Measured properties

Experiments find that Ag (polycrystal, wire) has a shear modulus of 26.5 GPa.

Experiments find that VC0.88 (300 K) has a shear modulus of 197 GPa.

Experiments find that Fe0.9985W0.0015 (minor C, Si, Mn, 0.27% Ni impurities, 298 K) has a shear modulus of 83.85 GPa.

Experiment gives SnSe (from sound velocities along b, isotropic formula, along b, 300 K) a shear modulus of 9.6 GPa.

Experiment gives Zr a shear modulus of 37.4 GPa.

Experiments find that Cu (typical textbook value) has a shear modulus of 45 GPa.

Experiments find that Mn has a shear modulus of 76.4 GPa.

Experiment gives Pt a shear modulus of 63 GPa.

Experiments find that U (polycrystal, orthorhombic, zero-point value, 0 K) has a shear modulus of 82.87 GPa.

Experiments find that Cu (fcc) has a shear modulus of 44 GPa.

Experiment gives Sn a shear modulus of 20.4 GPa.

Experiments find that Ru has a shear modulus of 186 GPa.

Experiment gives Al (polycrystal, random orientation) a shear modulus of 26.48 GPa.

Experiments find that Mg3Al2Si3O12 (Ia-3d, pyrope, garnet, 298 K) has a shear modulus of 92 GPa.

Experiments find that CaF2 (Fm-3m, fluorite, isotropic average, 298 K) has a shear modulus of 42.4 GPa.

Experiments find that Ca5(PO4)3Cl (chlorapatite, synthetic) has a shear modulus of 37.1 GPa.

Experiment gives Fe (bcc) a shear modulus of 79 GPa.

Experiment gives Mo (polycrystal, arc-cast) a shear modulus of 120 GPa.

Experiment gives Pd (293 K) a shear modulus of 48.05 GPa.

Experiments find that Zn has a shear modulus of 38 GPa.

Experiments find that Ti (P63/mmc, polycrystal, α (hcp), 298 K) has a shear modulus of 42 GPa.

Experiments find that NaCl (Fm-3m, halite, 298 K) has a shear modulus of 14.7 GPa.

Experiment gives CaSO4 (anhydrite) a shear modulus of 34 GPa.

Experiments find that Nb4AlC3 has a shear modulus of 127 GPa.

Experiments find that MnO (manganosite, Hill average from single-crystal moduli, 298 K) has a shear modulus of 68.7 GPa.

Experiments find that Bi (R-3m, rhombohedral) has a shear modulus of 12.411 GPa.

Experiment gives Al (polycrystal, commercial purity, Al 9905) a shear modulus of 27 GPa.

Experiment gives LiBr (Fm-3m, rock salt, Hill average of single-crystal elastic constants, 300 K) a shear modulus of 14.7 GPa.

Experiment gives Ag (293 K) a shear modulus of 26.5 GPa.

Experiment gives GaAs (F-43m, zincblende, on (111) plane, derived from elastic constants, along in (111) plane) a shear modulus of 41.57 GPa.

Experiments find that In has a shear modulus of 4 GPa.

Experiment gives Er (low reliability) a shear modulus of 29.6 GPa.